{"formula": "Cu (873 K)", "source": "experimental", "linear thermal expansion coefficient [10⁻⁶/K]": 18.6}
{"formula": "Gd2Ti2O7 (ceramic, pyrochlore, oxygen content 7±delta, 323 to 1273 K)", "source": "experimental", "linear thermal expansion coefficient [10⁻⁶/K]": 10.8}